{"formula": "TbBi (Fm-3m, NaCl type, for Tb)", "source": "lab-measured", "effective paramagnetic moment [μB]": 9.6}
{"formula": "MnGa4 (for Mn, 483 to 678 K)", "source": "lab-measured", "effective paramagnetic moment [μB]": 1.4}
{"formula": "VF4SeF4 (for V, 293 K)", "source": "lab-measured", "effective paramagnetic moment [μB]": 2.3}
{"formula": "RbVF3 (Pm-3m, cubic perovskite, for V)", "source": "lab-measured", "effective paramagnetic moment [μB]": 3.9}
{"formula": "YBa2Cu2.91Fe0.09O6.92 (tetragonal 1-2-3, for Fe)", "source": "lab-measured", "effective paramagnetic moment [μB]": 4.7}
{"formula": "Rb2NiF4 (room-temperature effective moment, reduced by strong antiferromagnetic interaction, for Ni, 298 K)", "source": "lab-measured", "effective paramagnetic moment [μB]": 2}
{"formula": "DyNiSi (Pnma, TiNiSi type, for Dy)", "source": "lab-measured", "effective paramagnetic moment [μB]": 10}
{"formula": "Tm2O3 (powder, for Tm)", "source": "lab-measured", "effective paramagnetic moment [μB]": 7.6}
{"formula": "TbSe (Fm-3m, for Tb)", "source": "lab-measured", "effective paramagnetic moment [μB]": 9.8}
{"formula": "K2OsBr6 (for Os, 298 K)", "source": "lab-measured", "effective paramagnetic moment [μB]": 1.2}
{"formula": "MoCl5 (for Mo)", "source": "lab-measured", "effective paramagnetic moment [μB]": 1.6}
{"formula": "Ca3Fe2(SiO4)3 (andradite, for Fe)", "source": "lab-measured", "effective paramagnetic moment [μB]": 5.2}
{"formula": "HoNi2B2C (for Ho, along c, 100 to 350 K)", "source": "lab-measured", "effective paramagnetic moment [μB]": 10}
{"formula": "CeRh2Sn2 (for Ce)", "source": "lab-measured", "effective paramagnetic moment [μB]": 2.5}
{"formula": "Bi1.44Mn1.28Nb1.28O7 (Fd-3m, pyrochlore, for Mn)", "source": "lab-measured", "effective paramagnetic moment [μB]": 4.9}
{"formula": "EuZn2As2 (P-3m1, polycrystal, CaAl2Si2 type, for Eu)", "source": "lab-measured", "effective paramagnetic moment [μB]": 7.1}
{"formula": "Cr(CN)2(H2O)2 (from susceptibility at 293 K, for Cr, 293 K)", "source": "lab-measured", "effective paramagnetic moment [μB]": 2.7}
{"formula": "UOSe (Curie-Weiss fit above 300 K, for U)", "source": "lab-measured", "effective paramagnetic moment [μB]": 3.3}
{"formula": "Cs2KTiF6 (Fm-3m, cubic elpasolite, Curie-Weiss range 75-298 K, for Ti)", "source": "lab-measured", "effective paramagnetic moment [μB]": 1.8}
{"formula": "Cr(NH3)6Cl2 (high-spin, for Cr, 298 K)", "source": "lab-measured", "effective paramagnetic moment [μB]": 4.8}
{"formula": "ReF5 (from susceptibility at T, no Weiss correction, for Re, 170 K)", "source": "lab-measured", "effective paramagnetic moment [μB]": 1.1}
{"formula": "DyAlO3 (powder, Curie-Weiss fit, for Dy, 310 to 603 K)", "source": "lab-measured", "effective paramagnetic moment [μB]": 11}
{"formula": "UCd11 (Curie-Weiss fit 80-300 K, for U, 80 to 300 K)", "source": "lab-measured", "effective paramagnetic moment [μB]": 3.5}
{"formula": "Yb3Ga5O12 (garnet, from Curie term only, temperature-independent term separated, for Yb)", "source": "lab-measured", "effective paramagnetic moment [μB]": 2.9}